CdAl2S4
Band gap: 4.2 eV

NbNi2Al
Band gap: 0 eV